Values from experiment

composition, source, density [g/cm³]
"NaAlSi3O8 (albite, natural mineral, 298.8 K)", measured, 2.641
CaSiO3 (wollastonite (β)), measured, 2.915
YH3 (hexagonal close-packed), measured, 3.946
"Cd(OH)2 (P-3m1, C6)", measured, 4.81
K3Fe(CN)6, measured, 1.84
"UN (Fm-3m, NaCl type)", measured, 14.32
"BaSO4 (Pnma, barite, given as specific gravity)", measured, 4.45
ThB6 (given as specific gravity), measured, 7.1